Measured properties

| formula | formation enthalpy [kJ/mol], measured |
|---|---|
| Co3S4 (298 K) | -359.2 |
| Yb2O3 (cubic) | -1815 |
| InN | -18.8 |
| K2S2O7 (C2/c, monoclinic, 298 K) | -1984.5 |
| ZnSe (α, selected average of second and third law values, 298.15 K) | -176 |
| AgI (298 K) | -64.1 |
| Ca1.019Na0.136K0.006Al2.180Si6.820O18(H2O)7.33 (stilbite, 298 K) | -11034 |
| Na2S(H2O)9 (298.15 K) | -3083 |
| TlCl3 (298 K) | -315.06 |
| CaAl2Si3O10(H2O)3 (scolecite, 298.15 K) | -6049 |
| Co(NH3)6Cl3 | -1175.7 |
| Pr2O3 (A-type hexagonal, 298 K) | -1820 |
| Bi2Se3 | -140.2 |
| ZnS (298 K) | -191.8 |
| TiO2 (tetragonal, 298 K) | -945.4 |
| KAg(CN)2 (298.15 K) | -16.3 |
| Se2O5 (298 K) | -415.33 |
| WC (298 K) | -40.54 |
| AgCN (298 K) | 146.1 |
| NaAlSi3O8 (analbite, 298 K) | -3923.6 |
| Cr5Si3 | -270 |
| Tl2O (298 K) | -167.36 |
| Ni31Si12 | -1850 |
| Tm2O3 (298 K) | -1899.9 |
| CeB6 (298 K) | -351.46 |
| Ag8SnSe6 (α, 298 K) | -323.1 |
| U2O2Cl5 (298.15 K) | -2197.4 |
| U3Sb4 (298.15 K) | -450 |
| BaO2 (298 K) | -630.1 |
| HfO0.104 (298 K) | -59.45 |
| MnCl2 (CdCl2 type, 298 K) | -482 |
| FeB (298 K) | -71.1 |